Measured properties

MgF2 (P42/mnm, rutile, isothermal, converted from adiabatic) by measurement -> bulk modulus 99.6 GPa
CdS (greenockite, adiabatic, constant electric field, 298 K) by measurement -> bulk modulus 60.7 GPa
CaMgSi2O6 (C2/c, diopside, adiabatic, 298 K) by measurement -> bulk modulus 114.6 GPa
Pb (298 K) by measurement -> bulk modulus 44.76 GPa